Values from experiment

As measured, Na2B4O7(H2O)10 (borax, for H, along b) is found to have an activation energy of ionic conduction of 14 kcal/mol.

KFe11O17 (β-alumina type, mixed conductor, ionic part, for K) was studied experimentally, and its activation energy of ionic conduction equals 6.1 kcal/mol.

As measured, ZrNaH(PO4)2 (α, half-exchanged sodium form, interlayer spacing 7.3 A) is found to have an activation energy of ionic conduction of 19 kcal/mol.

As measured, KAl11O17 (P63/mmc, beta alumina, from fit of conductivity times T, for K, 203 to 1093 K) is found to have an activation energy of ionic conduction of 6.8 kcal/mol.

RbCu3Cl4 (for Cu, 413 K) was studied experimentally, and its activation energy of ionic conduction equals 3.2 kcal/mol.

As measured, Li(N2H5)SO4 (for H, along c, 273 to 473 K) is found to have an activation energy of ionic conduction of 12 kcal/mol.